Measured properties

[measured] Ti (dilute, for Fe): activation energy of diffusion = 112 kJ/mol